Laboratory data

formula & method & thermal conductivity [W/(m K)] \\
\hline
Sn (white tin (tetragonal), 323 K) & experiment & 59.75 \\
B4C (ceramic, 1273 K) & experiment & 15 \\
Pb (fcc) & experiment & 34.9 \\
Si (same value for p-type and n-type, 298 K) & experiment & 150 \\
Mo (293 K) & experiment & 123 \\
NaCl (673 K) & experiment & 2.09 \\
Cu (residual resistivity ratio 300, 100 K) & experiment & 471.1 \\
UBe13 (923 K) & experiment & 37 \\
ThO2 (600 K) & experiment & 6 \\
UO2 (ceramic, 3-10% porosity, 373 K) & experiment & 8.4 \\
Al2O3 (ceramic, 99.5% alumina, commercial grade, 673 K) & experiment & 11.7 \\
Al (293 K) & experiment & 238.4 \\